{"formula": "Se (crystalline, 298.15 K)", "source": "experimental", "heat capacity [J/(mol K)]": 24.77}
{"formula": "ZnS (CVD, standard grade, 296 K)", "source": "experimental", "heat capacity [J/(mol K)]": 45.6}
{"formula": "HfO2 (293 K)", "source": "experimental", "heat capacity [J/(mol K)]": 67.5}
{"formula": "TiO2 (298 K)", "source": "experimental", "heat capacity [J/(mol K)]": 55}
{"formula": "Zr (P63/mmc, hcp, 293 K)", "source": "experimental", "heat capacity [J/(mol K)]": 25.5}
{"formula": "Ag (half-hard temper)", "source": "experimental", "heat capacity [J/(mol K)]": 25.2}
{"formula": "ThO2 (298 K)", "source": "experimental", "heat capacity [J/(mol K)]": 62.4}
{"formula": "U3O8 (orthorhombic, 298 K)", "source": "experimental", "heat capacity [J/(mol K)]": 238.4}